Measured properties

composition, source, density [g/cm³]
V2GeC, lab-measured, 6.5
"FeSi (P213, FeSi type)", lab-measured, 6.171
Cd(NH4)2(SO4)2(H2O)6, lab-measured, 2.06
"BiOBr (tetragonal, 298 K)", lab-measured, 8.08
"Yb2Si2O7 (keiviite, monoclinic, thortveitite group)", lab-measured, 6.15
"BN (c-BN, 298 K)", lab-measured, 3.487
"Pd (specific gravity relative to water, 293 K)", lab-measured, 12
"Fe2SiO4 (Fd-3m, spinel, from X-ray cell)", lab-measured, 4.848
CrSi (cubic), lab-measured, 5.38
BiI3 (printed as specific gravity), lab-measured, 5.64
"LiYF4 (I41/a, scheelite, 300 K)", lab-measured, 3.99
Fe (bcc), lab-measured, 7.8
Gd2GeO5, lab-measured, 7.07
"Cu2HgSnSe4 (tetragonal, calculated from X-ray lattice parameters)", lab-measured, 6.514
"HgAl2Te4 (chalcopyrite type, tetragonal)", lab-measured, 5.79
"ZnFe2O4 (Fd-3m, franklinite, spinel, specific gravity of natural mineral)", lab-measured, 5.3
YB6 (cubic hexaboride), lab-measured, 3.67
"Sn86Cu14 (amorphous, metallic glass)", lab-measured, 7.5
"SiO2 (amorphous, Type V, dry synthetic)", lab-measured, 2.201
Fe3O4 (298 K), lab-measured, 5.18
"MnSO4(H2O)4 (P21/c, ilesite, synthetic, measured specific gravity)", lab-measured, 2.25
CrB (Cmcm), lab-measured, 6.2
"SiC (synthetic, 298 K)", lab-measured, 3.17
"Na3Ca3AlP4 (hexagonal, 200 K)", lab-measured, 2.21